Measured properties

composition & method & core-level binding energy [eV] \\
\hline
SrO (1s, C 1s set at 284.9 eV, for O) & experiment & 529 \\
KI (2p1/2, for K) & experiment & 296.8 \\
AlF3 (powder, η, Al 2p, main species, referenced to Au 4f7/2 at 84 eV, for Al) & experiment & 78.3 \\
Li2CO3 (C 1s, for C) & experiment & 290.5 \\